Measured properties

## B4C (rhombohedral)
Experimental results
static permittivity: 10

## SbSI (ferroelectric, clamped (constant strain), near the Curie point, along c, 291.05 K)
Experimental results
static permittivity: 2046

## GaAs (semi-insulating, at 10 GHz)
Experimental results
static permittivity: 12.9

## Al6Si2O13 (ceramic, mullite, approximate)
Experimental results
static permittivity: 6.7

## NaCl (298 K)
Experimental results
static permittivity: 6

## Sb2O4 (Pna21, at 1.75-2 MHz)
Experimental results
static permittivity: 10.1

## PbZr0.45Ti0.55O3 (film, RF magnetron sputtered film)
Experimental results
static permittivity: 400

## BaTiO3 (amorphous, film, film between Pt electrodes)
Experimental results
static permittivity: 30